As measured, AgSbSe2 is found to have a density of 6.6 g/cm³.
As measured, TiF3 (rhombohedral) is found to have a density of 3 g/cm³.
As measured, SiO2 (β-quartz) is found to have a density of 2.53 g/cm³.
SnCl4(H2O)5 (C2/c, monoclinic) was studied experimentally, and its density equals 2.2 g/cm³.
As measured, Mn44Zn6Mg4Fe2(AsO3)4(AsO4)6(SiO4)12(OH)36 (P6322, kraisslite, measured specific gravity) is found to have a density of 3.876 g/cm³.
As (rhombohedral, 293 K) was studied experimentally, and its density equals 5.72 g/cm³.
Mg2SiO4 (polycrystal, forsterite, nonporous synthetic aggregate, 298 K) was studied experimentally, and its density equals 3.213 g/cm³.
As measured, TlAsS2 (lorandite, specific gravity of mineral) is found to have a density of 5.53 g/cm³.
As measured, Pr6O11 is found to have a density of 6.8 g/cm³.
AgCl0.787Br0.213 was studied experimentally, and its density equals 5.774 g/cm³.
Al2O3 (R-3c, corundum, natural mineral, specific gravity) was studied experimentally, and its density equals 4 g/cm³.
PbGeS3 (monoclinic) was studied experimentally, and its density equals 5.05 g/cm³.
As measured, Sb4O5Cl2 is found to have a density of 5.01 g/cm³.
As measured, K2Cu3(SO4)3O (P21/c, fedotovite, measured specific gravity) is found to have a density of 3.205 g/cm³.
As measured, (NH4)2OsCl6 (cubic, 293 K) is found to have a density of 2.93 g/cm³.
NiCl2 (298 K) was studied experimentally, and its density equals 3.51 g/cm³.